Measured properties

By experiment, one obtains for Mg (solid at the melting point) a density of 1.65 g/cm³. By experiment, one obtains for B a density of 2.465 g/cm³. By experiment, one obtains for Cu8GeSe6 (α, hexagonal, experimental density) a density of 6.6 g/cm³. Measurements on Gd2SiO5 (1.0% Ce-doped) yield a density of 6.7 g/cm³. Measurements on MgAl2O4 (Fd-3m, spinel, natural mineral, given as specific gravity) yield a density of 3.6 g/cm³. Measurements on HfN yield a density of 13.9 g/cm³. Measurements on Se (293 K) yield a density of 4.78 g/cm³. Measurements on BiOCl (bismoclite) yield a density of 7.72 g/cm³. Measurements on KCl (195 K) yield a density of 2.0089 g/cm³. Measurements on RbAlAs2O7 (triclinic, directly measured, uncertainty 0.3) yield a density of 3.9 g/cm³. By experiment, one obtains for Gd2O2S (ceramic, hexagonal, Pr,Ce,F-doped) a density of 7.3 g/cm³. By experiment, one obtains for Na2B5O8(OH)(H2O)2 (Pna21, nasinite, X-ray density) a density of 2.13 g/cm³.